compound & method & formation enthalpy [kJ/mol] \\
\hline
TiO2 & experiment & -943 \\
Ta2Si (tetragonal) & experiment & -125.6 \\